By experiment, one obtains for SiO2 (amorphous, 873 K) a thermal conductivity of 1.76 W/(m K).
Measurements on Zn (273 K) yield a thermal conductivity of 119 W/(m K).